Values from experiment

Experiments find that GaAs (zero-temperature gap Eg0) has a band gap of 1.5 eV.

Experiments find that InSb (undoped) has a band gap of 0.2 eV.

Experiments find that GaAs (semi-insulating substrate) has a band gap of 1.4 eV.

Experiments find that PbO (tetragonal, indirect) has a band gap of 1.9 eV.

Experiment gives Si (thermal gap, extrapolated to 0 K, Hall effect and conductivity, 0 K) a band gap of 1.1 eV.

Experiments find that Ag3.99Ba6Sn4.00S16 (cubic) has a band gap of 2.4 eV.

Experiment gives In2Se3 (thin 2D layer) a band gap of 1.4 eV.

Experiment gives AlN (second group's measurement, ±0.1 eV, optical absorption, 298 K) a band gap of 6.2 eV.

Experiments find that K0.70Sn2.70Bi11.30Se20 has a band gap of 0.3 eV.

Experiments find that LiTaO3 has a band gap of 4.6 eV.

Experiments find that Li2Cs4Ge2S5(S2)Cl2 (orthorhombic) has a band gap of 2.9 eV.

Experiment gives K2CdSn3S8 a band gap of 2.1 eV.

Experiment gives Si (approximate, n-type absorber) a band gap of 1.1 eV.

Experiments find that Si (indirect, 300 K) has a band gap of 1.1 eV.

Experiment gives HgS (cinnabar (α)) a band gap of 2.0 eV.

Experiment gives Bi2Se3 (R-3m, tetradymite, 298 K) a band gap of 0.3 eV.

Experiments find that In0.49Ga0.51P (film, lattice-matched to GaAs) has a band gap of 1.9 eV.

Experiment gives GaAs (direct, n = 1e17 to 4e17 cm-3, optical absorption and luminescence, 77 K) a band gap of 1.5 eV.

Experiment gives CsSn0.5Ge0.5I3 a band gap of 1.5 eV.

Experiment gives CsSnI2Br (direct) a band gap of 1.4 eV.

Experiments find that BaIn0.5Nb0.5O3 has a band gap of 3.3 eV.

Experiment gives ZnS (sphalerite) a band gap of 3.6 eV.

Experiments find that Ga2O3 (reported for both films and bulk) has a band gap of 4.4 eV.

Experiment gives AlN (P63mc, wurtzite, approximate, 300 K) a band gap of 6.0 eV.